Laboratory data

formula, source, standard entropy [J/(mol K)]
PSBr3, measured, 231
"Cd(OH)2 (P-3m1, C6, 298 K)", measured, 95
"ThN (cubic, 298 K)", measured, 57
"Mn3Al2Si3O12 (spessartine, 298 K)", measured, 335
CsNO3 (298 K), measured, 154
P4 (298 K), measured, 164
"CdSb (Pbca, 298 K)", measured, 92
PtS2 (trigonal), measured, 75